Reported measurements

SrB2O4 | experimental | melting point 1100 °C
KLiMoO4 | experimental | melting point 571 °C
NH4N(NO2)2 (solid) | experimental | melting point 91.5 °C
Th | experimental | melting point 1745 °C